{"formula": "Al2O3 (R-3c, α, along c, 298 K)", "source": "experimental", "linear thermal expansion coefficient [10⁻⁶/K]": 6.7}
{"formula": "Gd3Sc2Ga3O12 (garnet, Nd,Cr-codoped)", "source": "experimental", "linear thermal expansion coefficient [10⁻⁶/K]": 7.5}
{"formula": "Li0.05Mg2Al4.05Si4.95O18 (hexagonal cordierite (indialite structure), average over axes, (2a+c)/3, 298 to 1083 K)", "source": "experimental", "linear thermal expansion coefficient [10⁻⁶/K]": 1.78}
{"formula": "NaCl (313 K)", "source": "experimental", "linear thermal expansion coefficient [10⁻⁶/K]": 40.39}
{"formula": "InP (100 K)", "source": "experimental", "linear thermal expansion coefficient [10⁻⁶/K]": 0.68}
{"formula": "BeO (ceramic, wurtzite, 298 K)", "source": "experimental", "linear thermal expansion coefficient [10⁻⁶/K]": 5}
{"formula": "RbI (Fm-3m, NaCl structure, 300 K)", "source": "experimental", "linear thermal expansion coefficient [10⁻⁶/K]": 38.8}
{"formula": "Zr (273 to 373 K)", "source": "experimental", "linear thermal expansion coefficient [10⁻⁶/K]": 5.9}
{"formula": "Fe82B18 (amorphous, stress relieved at 620 K, 200 K)", "source": "experimental", "linear thermal expansion coefficient [10⁻⁶/K]": 4.5}
{"formula": "MgO (listed for cooling from 900 °C)", "source": "experimental", "linear thermal expansion coefficient [10⁻⁶/K]": 14.3}
{"formula": "Pr2NiO4 (mean value, 293 to 1273 K)", "source": "experimental", "linear thermal expansion coefficient [10⁻⁶/K]": 13.6}
{"formula": "Cu (polycrystal, hard-drawn)", "source": "experimental", "linear thermal expansion coefficient [10⁻⁶/K]": 17}
{"formula": "LuBO3 (calcite, along a)", "source": "experimental", "linear thermal expansion coefficient [10⁻⁶/K]": 1.5}
{"formula": "Gd (P63/mmc, α, hcp, 373 K)", "source": "experimental", "linear thermal expansion coefficient [10⁻⁶/K]": 9.4}
{"formula": "CuAlTe2 (I-42d, powder, chalcopyrite, average over directions, (2a+c)/3, 298 K)", "source": "experimental", "linear thermal expansion coefficient [10⁻⁶/K]": 9.13}
{"formula": "Ba8Ga16Ge30 (n-type)", "source": "experimental", "linear thermal expansion coefficient [10⁻⁶/K]": 14.2}
{"formula": "Y (hexagonal, in the basal plane, 298 K)", "source": "experimental", "linear thermal expansion coefficient [10⁻⁶/K]": 4.5}
{"formula": "Si (298 K)", "source": "experimental", "linear thermal expansion coefficient [10⁻⁶/K]": 2.6}
{"formula": "RbBr (100 to 200 K)", "source": "experimental", "linear thermal expansion coefficient [10⁻⁶/K]": 32.3}
{"formula": "Rb (293 K)", "source": "experimental", "linear thermal expansion coefficient [10⁻⁶/K]": 91}
{"formula": "Co (hcp, mean, mostly over 0-100 C)", "source": "experimental", "linear thermal expansion coefficient [10⁻⁶/K]": 11}
{"formula": "KCl0.47Br0.53", "source": "experimental", "linear thermal expansion coefficient [10⁻⁶/K]": 42.3}
{"formula": "Fe (1020 K)", "source": "experimental", "linear thermal expansion coefficient [10⁻⁶/K]": 16.02}
{"formula": "Nb2AlC", "source": "experimental", "linear thermal expansion coefficient [10⁻⁶/K]": 7.5}
{"formula": "Sr", "source": "experimental", "linear thermal expansion coefficient [10⁻⁶/K]": 23}
{"formula": "Ni (772 K)", "source": "experimental", "linear thermal expansion coefficient [10⁻⁶/K]": 16.7}
{"formula": "In0.64Tl0.36 (50 wt% In, well-annealed alloy, provisional values, 150 K)", "source": "experimental", "linear thermal expansion coefficient [10⁻⁶/K]": 23.3}
{"formula": "Cu (283 K)", "source": "experimental", "linear thermal expansion coefficient [10⁻⁶/K]": 16.3}
{"formula": "Ag (823.85 K)", "source": "experimental", "linear thermal expansion coefficient [10⁻⁶/K]": 24.8}
{"formula": "GaAs (300 K)", "source": "experimental", "linear thermal expansion coefficient [10⁻⁶/K]": 6.478}
{"formula": "Bi (in the basal plane, 303 K)", "source": "experimental", "linear thermal expansion coefficient [10⁻⁶/K]": 11.6}
{"formula": "GaAs (F-43m, zincblende)", "source": "experimental", "linear thermal expansion coefficient [10⁻⁶/K]": 6.4}